Experiment gives Na0.46Ca0.54Al1.54Si2.46O8 (labradorite, 298 K) a density of 2.701 g/cm³. Experiments find that Al2O3 (particulate reinforcement) has a density of 3.97 g/cm³. Experiment gives Mg (hcp, 99.9% Mg, 293 K) a density of 1.74 g/cm³. Experiments find that Na2PdO2 (orthorhombic, X-ray density) has a density of 4.6 g/cm³. Experiments find that Al2Si2O5(OH)4 (kaolinite, pigment, from specific gravity) has a density of 2.6 g/cm³. Experiments find that SiO2 (amorphous, vitreous silica aged at 1000 C, 293 K) has a density of 2.2 g/cm³. Experiments find that TiO2 (I41/amd, anatase, specific gravity of pigment) has a density of 3.9 g/cm³. Experiment gives NH4H2PO4 (I-42d, tetragonal) a density of 1.799 g/cm³. Experiment gives NiFe2O4 (trevorite) a density of 5.35 g/cm³. Experiments find that Fe2TiO5 (Cmcm, pseudobrookite) has a density of 4.406 g/cm³. Experiments find that Cs2(UO2)2V2O8 (margaritasite) has a density of 5.51 g/cm³. Experiments find that U0.8Pu0.2O2 has a density of 11.08 g/cm³. Experiments find that Sn (α (diamond)) has a density of 5.73 g/cm³. Experiment gives CaO (Fm-3m, lime) a density of 3.38 g/cm³. Experiment gives Er3Fe5O12 (Ia-3d, garnet) a density of 6.859 g/cm³. Experiments find that Cr2O3 (R-3c, corundum) has a density of 5.25 g/cm³. Experiment gives BaHgSnS4 (β, orthorhombic, directly measured density) a density of 4.96 g/cm³. Experiment gives MnSe2O5 (Pbcn, ZnSe2O5 type) a density of 4.2 g/cm³. Experiments find that ZnGa2O4 has a density of 6.15 g/cm³. Experiment gives MgAl2O4 (Fd-3m, spinel, specific gravity, natural gem) a density of 3.6 g/cm³. Experiment gives MnFeO3 (bixbyite) a density of 5.032 g/cm³. Experiments find that LiBr (Fm-3m, NaCl structure, 295 K) has a density of 3.4703 g/cm³. Experiment gives Ga a density of 5.9 g/cm³. Experiments find that MgSiO3 (perovskite) has a density of 4.104 g/cm³.